Laboratory data

- Ni (annealed, 298 K): Poisson's ratio (measured) 0.31
- NaCl (ceramic, cubic, polycrystal average computed from measured single-crystal data, 293 K): Poisson's ratio (measured) 0.25